Copper thiocyanate possesses a forbidden gap of about 3.5 eV. Cu3DyS3 (E_g = 1.6 eV) is a semiconductor. CuIn5Se8 is characterized by a forbidden gap of 1.32 eV. It takes 1.2 eV to lift an electron across the forbidden gap of Cu3BiS3.